Reported measurements

CsYbP2O7 | experimental | monoclinic angle β 104.23 °
Rb2GaAs2 (monoclinic) | experimental | monoclinic angle β 108.4 °
Gd2Cl3 | experimental | monoclinic angle β 117.6 °
Cd2.8Bi8.1S15 (pavonite homologue N=2,3) | experimental | monoclinic angle β 97.8 °